{"formula": "C60Rb2Cs (fcc)", "source": "experimental", "superconducting temperature [K]": 32}
{"formula": "Ta0.335Nb0.335Hf0.11Sc0.074Cr0.036Ti0.11 (Im-3m, bcc)", "source": "experimental", "superconducting temperature [K]": 7.4}
{"formula": "Nb0.9Rh1.1 (AuCd type, oP4)", "source": "experimental", "superconducting temperature [K]": 3.07}
{"formula": "GdBa2Cu4O8 (Cmmm, 124, maximum Tc)", "source": "experimental", "superconducting temperature [K]": 74}